Values from experiment

Researchers measured Th (4s (N1), relative to Fermi level, for Th) and found that its core-level binding energy is 1330 eV.

When SiO2 (amorphous, film, 2p, for Si) is measured, the core-level binding energy is 103 eV.

When Pt (Pt 4f7/2, for Pt) is measured, the core-level binding energy is 71.2 eV.

When Cs7O (3d3/2, for Cs) is measured, the core-level binding energy is 740.7 eV.

When FeS2 (3p, for Fe) is measured, the core-level binding energy is 53 eV.

Researchers measured Sr2TiO4 (powder, tetragonal layered perovskite, 3d5/2, perovskite component, for Sr) and found that its core-level binding energy is 132.9 eV.

Researchers measured Ba0.9Ce0.1Mn0.7Cu0.3O3 (Cu 2p3/2, deconvoluted Cu(II) weak-interaction component, nominal composition, for Cu) and found that its core-level binding energy is 934.8 eV.

When WO3 (4f7/2, C 1s = 285.0 eV reference, for W) is measured, the core-level binding energy is 36 eV.

Researchers measured AlCl3 (2p, for Cl) and found that its core-level binding energy is 199.7 eV.

Researchers measured Tc (3p3/2, for Tc) and found that its core-level binding energy is 425 eV.

Researchers measured BaCe0.85Y0.15O2.925 (Ce 3d highest-energy Ce4+ satellite peak, C 1s at 285.0 eV, for Ce) and found that its core-level binding energy is 916.1 eV.

Researchers measured Ca(OH)2 (O 1s, average of database entries, for O) and found that its core-level binding energy is 531.2 eV.